Reported measurements

TiO2 (P42/mnm, rutile, indirect, 300 K) | experimental | band gap 3.05 eV